Experimental results

Task: give the experimental result for Ar (fcc, sublimation energy, Einstein model analysis).
Answer: cohesive energy 0.0845 eV per atom

Q: What cohesive energy has been measured for I (enthalpy of atomization from standard state, 298 K)?
A: 1.105 eV per atom.

Q: What cohesive energy has been measured for MoO3 (rhombic, 0 K)?
A: 5.5367 eV per atom.

Task: give the experimental result for Zr (P63/mmc, hcp).
Answer: cohesive energy 6.25 eV per atom

Task: give the experimental result for VI2.
Answer: cohesive energy 3.4 eV per atom

Task: give the experimental result for SiO2.
Answer: cohesive energy 6.41 eV per atom

Q: What cohesive energy has been measured for I (heat of formation of gaseous atoms)?
A: 1.08 eV per atom.

Task: give the experimental result for ThO2 (cubic, atomization enthalpy at 298 K, 298 K).
Answer: cohesive energy 7.95 eV per atom

Task: give the experimental result for Au (heat of sublimation, read off a published curve).
Answer: cohesive energy 3.7 eV per atom

Q: What cohesive energy has been measured for I (atomisation enthalpy at 298 K from standard-state element, 298 K)?
A: 1.1065 eV per atom.

Q: What cohesive energy has been measured for Fe2O3?
A: 5.04 eV per atom.

Task: give the experimental result for KH.
Answer: cohesive energy 1.89 eV per atom

Q: What cohesive energy has been measured for PbO2?
A: 3.34 eV per atom.

Task: give the experimental result for ZrC (cubic, atomization energy from thermochemical data at 298 K, 298 K).
Answer: cohesive energy 7.92 eV per atom

Task: give the experimental result for CuInSe2.
Answer: cohesive energy 3.239 eV per atom

Task: give the experimental result for Po (heat of sublimation at 298 K, 298 K).
Answer: cohesive energy 1.5 eV per atom

Task: give the experimental result for Sn.
Answer: cohesive energy 3.14 eV per atom

Task: give the experimental result for TiO1.01 (monoclinic, 0 K).
Answer: cohesive energy 6.4388 eV per atom

Task: give the experimental result for Ru (heat of sublimation).
Answer: cohesive energy 6.68 eV per atom

Task: give the experimental result for I (standard enthalpy of atomisation, 298 K).
Answer: cohesive energy 1.11 eV per atom

Q: What cohesive energy has been measured for OsSe2?
A: 4.42 eV per atom.

Q: What cohesive energy has been measured for Ag2Se?
A: 2.91 eV per atom.

Q: What cohesive energy has been measured for Ta (bcc)?
A: 8.1 eV per atom.

Q: What cohesive energy has been measured for CsI (Pm-3m, CsCl structure)?
A: 2.67 eV per atom.